Reported measurements

## GaP (F-43m, zincblende, isoelectronic trap, for Zn-O pair)
Lab-measured results
defect level below the conduction band: 0.3 eV